Values from experiment

compound, source, Schottky barrier for electrons [eV]
"Si (n-type Si, with Mg)", lab-measured, 0.4
"Ga0.51In0.49P ((001) face, n-type, laterally homogeneous, image-force lowering not corrected, with Au)", lab-measured, 1.1
"SiC (P63mc, 4H, with Ti)", lab-measured, 1.3
"GaAs (n-type, vacuum-cleaved surface, with Pt, 300 K)", lab-measured, 0.94
"SiC (P63mc, (0001) face, 4H, hydrogen-intercalated epitaxial graphene contact, Si-face, with C)", lab-measured, 0.75
"InP ((110) face, n-type, clean UHV-cleaved surface, with In)", lab-measured, 0.35
"GaAs (n-type, with Au)", lab-measured, 0.74
"GaAs ((110) face, n-type, UHV-deposited contact, annealed above 370 C, with Au)", lab-measured, 0.8
"Si (n-type, approximate, with TiSi2)", lab-measured, 0.6
"SiC (P63mc, 4H, n-type, after 500 C anneal, with Ti0.58W0.42)", lab-measured, 1.2
"ZnO (film, apparent barrier, ideality factor 2.9, inhomogeneous contact, ZnO film on Si, with Au, 298 K)", lab-measured, 0.6
"GaN (n-type, reactively sputtered nickel nitride contact, with NiN)", lab-measured, 1.2
"GaAs (vacuum-cleaved surface, with Pt, 298 K)", lab-measured, 0.94
"Si (n-type Si, C54 silicide, with TiSi2)", lab-measured, 0.6
"Si (n-type Si, with RhSi)", lab-measured, 0.74
"Si (n-type, with Y)", lab-measured, 0.4